## Si (amorphous, film, at 250 nm, glow discharge, deposited at 27 C)
Experimental results
reflectance: 37 %

## Rh (at 600 nm, specular, Coblentz and Stair data)
Experimental results
reflectance: 78 %

## FeAsS (at 600 nm, arsenopyrite, maximum)
Experimental results
reflectance: 51 %

## PbCO3 (at 22000 nm, cerussite, along c)
Experimental results
reflectance: 7.9 %